{"formula": "V (bcc, for H)", "source": "measured", "diffusion prefactor D0 [cm²/s]": 0.00029}
{"formula": "Ni0.97S (for Ni, along c, 998 to 1153 K)", "source": "measured", "diffusion prefactor D0 [cm²/s]": 0.011}
{"formula": "Fe (α, for Cr)", "source": "measured", "diffusion prefactor D0 [cm²/s]": 2.5}
{"formula": "Mg2SiO4 (forsterite, Fe-Mg interdiffusion, for Fe-Mg, along b, 1473 to 1673 K)", "source": "measured", "diffusion prefactor D0 [cm²/s]": 0.44}
{"formula": "Ge (for Ni, 973 to 1148 K)", "source": "measured", "diffusion prefactor D0 [cm²/s]": 0.8}
{"formula": "Mg (P63/mmc, hcp, for Mg, in the basal plane)", "source": "measured", "diffusion prefactor D0 [cm²/s]": 1.5}
{"formula": "KCl (for Tl, 500 to 730 K)", "source": "measured", "diffusion prefactor D0 [cm²/s]": 5.8e-11}
{"formula": "Al (approximate value, for Cu)", "source": "measured", "diffusion prefactor D0 [cm²/s]": 0.084}
{"formula": "Ni75.9Al24.1 (Pm-3m, L1_2, for Ni)", "source": "measured", "diffusion prefactor D0 [cm²/s]": 3.1}
{"formula": "Al (lattice self-diffusion, for Al)", "source": "measured", "diffusion prefactor D0 [cm²/s]": 1.9}
{"formula": "Co0.725Ni0.275 (for Ni, 1436 to 1683 K)", "source": "measured", "diffusion prefactor D0 [cm²/s]": 1.6}
{"formula": "U (Im-3m, polycrystal, γ, for Ni, 1060 to 1312 K)", "source": "measured", "diffusion prefactor D0 [cm²/s]": 0.00054}
{"formula": "Mo2C (for C, 1453 to 2003 K)", "source": "measured", "diffusion prefactor D0 [cm²/s]": 300}
{"formula": "Al (for V, 751 to 892 K)", "source": "measured", "diffusion prefactor D0 [cm²/s]": 16000}
{"formula": "Fe (Im-3m, polycrystal, α, for Cr, 1070 to 1150 K)", "source": "measured", "diffusion prefactor D0 [cm²/s]": 8.5}
{"formula": "Fe (Im-3m, polycrystal, α, for Ni, 873 to 953 K)", "source": "measured", "diffusion prefactor D0 [cm²/s]": 1.4}
{"formula": "Ti (polycrystal, β, first of two Arrhenius terms, for P, 1223 to 1873 K)", "source": "measured", "diffusion prefactor D0 [cm²/s]": 0.0036}
{"formula": "InAs (for In, 1013 to 1173 K)", "source": "measured", "diffusion prefactor D0 [cm²/s]": 600000}
{"formula": "Si (interstitial Fe, intrinsic diffusion without ion pairing, for Fe)", "source": "measured", "diffusion prefactor D0 [cm²/s]": 0.001}
{"formula": "Fe0.979V0.021 (polycrystal, for Hf, 1273 to 1673 K)", "source": "measured", "diffusion prefactor D0 [cm²/s]": 1.3}
{"formula": "Ni (polycrystal, for Nd, 973 to 1373 K)", "source": "measured", "diffusion prefactor D0 [cm²/s]": 0.44}
{"formula": "Fe0.8959Mn0.1041 (polycrystal, for Mn, 983 to 1573 K)", "source": "measured", "diffusion prefactor D0 [cm²/s]": 0.29}
{"formula": "ZnO (for Zn)", "source": "measured", "diffusion prefactor D0 [cm²/s]": 1.3}
{"formula": "KI (for K, 703 to 963 K)", "source": "measured", "diffusion prefactor D0 [cm²/s]": 1e-05}